Values from experiment

compound & method & unit cell \\
\hline
Mg2BeAl2Si6O18 (P6/mcc, polycrystal, hexagonal cordierite, crystallized from glass, 298 K) & experiment & a = 9.609 Å, c = 9.276 Å \\
PtHg (P4/mmm, AuCu type (L1_0)) & experiment & a = 4.193 Å, c = 3.817 Å \\
K2PtCl6 (Fm-3m, K2PtCl6 type (J1_1)) & experiment & a = 9.75 Å \\
CaNdAl3O7 (P-421m, melilite type) & experiment & a = 7.761 Å, c = 5.113 Å \\
Ag3Sb (D0_a) & experiment & a = 5.99 Å, b = 4.85 Å, c = 5.24 Å \\
RuAsS (ruarsite) & experiment & a = 5.931 Å, b = 5.915 Å, c = 6.003 Å \\
Ca3Si3O8(OH)2 (rosenhahnite) & experiment & a = 6.946 Å, b = 9.474 Å, c = 6.809 Å \\
AgLa (Pm-3m, CsCl type) & experiment & a = 3.79 Å \\